According to lab measurements, Ag0.82Ce3SiS7 (hexagonal, calculated from X-ray cell) has a density of 4.786 g/cm³.
In the laboratory, ZnCO3 (R-3c, smithsonite, printed as specific gravity) shows a density of 4.43 g/cm³.
According to lab measurements, Mo (initial density of shock-compression samples) has a density of 10.21 g/cm³.
According to lab measurements, MnO2 (P42/mnm, pyrolusite) has a density of 5 g/cm³.
In the laboratory, ZnF2(H2O)4 shows a density of 2.255 g/cm³.
In the laboratory, HgO (given as specific gravity) shows a density of 11.1 g/cm³.
According to lab measurements, V3B4 (orthorhombic, theoretical density) has a density of 5.43 g/cm³.
In the laboratory, Nd2S3 (orthorhombic, 298 K) shows a density of 5.46 g/cm³.
In the laboratory, Na4(UO2)6(SO4)3(OH)10(H2O)4 (sodium zippeite) shows a density of 3.3 g/cm³.
In the laboratory, ZnS (P63mc, wurtzite 2H) shows a density of 4.089 g/cm³.
According to lab measurements, Cu2O (298 K) has a density of 6.14 g/cm³.
In the laboratory, Cu7Hg6 (kolymite, measured directly) shows a density of 13 g/cm³.
According to lab measurements, BaCrO4 (orthorhombic) has a density of 4.49 g/cm³.
According to lab measurements, Al2O3 (ceramic, nominal 99.9% Al2O3, typical value, 298 K) has a density of 3.96 g/cm³.
In the laboratory, Al2SiO5 (sillimanite, approximate) shows a density of 3.22 g/cm³.
According to lab measurements, HfB2 has a density of 11.1 g/cm³.
According to lab measurements, YbB6 (nominal MB6, borothermal reduction) has a density of 5.52 g/cm³.
In the laboratory, Cs3Sb (cubic) shows a density of 4.4 g/cm³.
According to lab measurements, Cu2(OH)3Cl (P21/m, botallackite, from X-ray cell) has a density of 3.598 g/cm³.
In the laboratory, Ca5(PO4)3OH (hydroxyapatite) shows a density of 3.1 g/cm³.
In the laboratory, SiO2 (P3121, quartz (low)) shows a density of 2.66 g/cm³.
In the laboratory, Pt0.958W0.042 shows a density of 21.3 g/cm³.
In the laboratory, CdO (Fm-3m, halite, calculated from molar volume) shows a density of 8.27 g/cm³.
In the laboratory, SiO2 (tridymite, 296.85 K) shows a density of 2.2777 g/cm³.